Laboratory data

| composition | unit cell, measured |
|---|---|
| Si38C5N57 (P31c, film, α-Si3N4 type, nanocrystalline layer in ECR-CVD film) | a = 7.74 Å, c = 5.85 Å |
| TlCl (Pm-3m) | a = 3.845 Å |
| KIO3 (Pm-3m, perovskite) | a = 4.46 Å |
| SiC (R3m, 51R) | a = 3.08 Å, c = 129 Å |
| Ge0.07GaN (P63mc, film, wurtzite, sputtered at 200 C, 120 W) | a = 3.2 Å, c = 5.2 Å |
| TiHg (CuAu type, face-centred tetragonal cell) | a = 4.256 Å, c = 4.041 Å |
| UAl3 (Pm-3m, AuCu3 type, given as U-U distance) | a = 4.29 Å |
| Cr (I-43m, γ, α-Mn type) | a = 8.717 Å |
| PuRhGa5 (P4/mmm, HoCoGa5 type) | a = 4.301 Å, c = 6.856 Å |
| DyCuAl (P-62m, ZrNiAl type) | a = 7.023 Å, c = 4.03 Å |
| BN (P63mc, film, wurtzite, polycrystalline part of laser-assisted plasma CVD film) | a = 2.55 Å, c = 4.24 Å |
| Ga0.47Pd2Sb0.53 (hexagonal) | a = 7.037 Å, c = 3.319 Å |